Values from experiment

Experiments find that Ga0.5In0.5P (at 590 nm) has a refractive index of 3.74.

Experiment gives Y3Al5O12 (at 632.8 nm, Pr3+-doped, 298 K) a refractive index of 1.823.

Experiment gives Ca2Mn3Si3O12(OH) (at 589 nm, orientite, least principal value) a refractive index of 1.756.

Experiments find that LiF (average index, visible region) has a refractive index of 1.39.